Measured properties

## SrFe12O19
Measured results
magnetic order: ferrimagnetic

## AlCMn3 (perovskite type)
Measured results
magnetic order: ferromagnetic

## ErIr2Si2
Measured results
magnetic order: antiferromagnetic

## Cd0.2Co1.05Ti0.25Fe1.5O4 (Fd-3m, spinel)
Measured results
magnetic order: ferrimagnetic

## Tb (below 217 K, moments in basal plane; helical antiferromagnet above)
Measured results
magnetic order: ferromagnetic

## NiF2 (P42/mnm, rutile, canted spins, weak ferromagnetic moment)
Measured results
magnetic order: antiferromagnetic

## CrBr3 (BiI3 type)
Measured results
magnetic order: ferromagnetic

## TbNiO3 (orthorhombic)
Measured results
magnetic order: antiferromagnetic

## NiO (fcc Ni sublattice)
Measured results
magnetic order: antiferromagnetic

## Co4Zr
Measured results
magnetic order: ferromagnetic

## Fe2O3 (α, may show weak ferromagnetic moment from canting)
Measured results
magnetic order: antiferromagnetic

## GeCo2O4 (polycrystal, spinel)
Measured results
magnetic order: antiferromagnetic